Values from experiment

- CaHPO4 (monetite, artificial crystals, specific gravity): density (measured) 2.929 g/cm³